Values from experiment

When Re2O7 (298 K) is measured, the formation enthalpy is -1243 kJ/mol. Researchers measured CaCN2 (R-3m, F5_1, 298 K) and found that its formation enthalpy is -350.6 kJ/mol. Researchers measured CuO (C2/c, tenorite, 298 K) and found that its formation enthalpy is -157.32 kJ/mol. Researchers measured BaHPO4 (298 K) and found that its formation enthalpy is -1814.6 kJ/mol. Researchers measured CaSe (powder, 298.15 K) and found that its formation enthalpy is -383.1 kJ/mol. When H3PO3 (298 K) is measured, the formation enthalpy is -972 kJ/mol. When TlCl3 (298 K) is measured, the formation enthalpy is -315 kJ/mol. When AgNO2 (orthorhombic, 298 K) is measured, the formation enthalpy is -45 kJ/mol. Researchers measured H2SeO3 (orthorhombic) and found that its formation enthalpy is -525 kJ/mol. When (NH4)3AsO4(H2O)3 (298.15 K) is measured, the formation enthalpy is -2166.9 kJ/mol. Researchers measured MgAl2(PO4)2(OH)2 (lazulite, synthetic, derived from bracketed dehydration equilibria, 298 K) and found that its formation enthalpy is -4532 kJ/mol. When Fe2O3 (haematite, 298 K) is measured, the formation enthalpy is -824 kJ/mol.